composition, source, activation energy of diffusion [kJ/mol]
"Cu0.533Zn0.467 (polycrystal, β, disordered, for Cu, 773 to 1073 K)", measured, 98.1